Experimental results

composition	unit cell (experimental)
Cr5S6 (hP22)	a = 5.98 Å, c = 11.51 Å
Sm0.5Na0.5Al12O19 (P63/mmc, powder, magnetoplumbite)	a = 5.56 Å, c = 22.14 Å